Measured properties

formula	volume thermal expansion coefficient (measured) [10⁻⁶/K]
MgO (Fm-3m, periclase, 1800 K)	51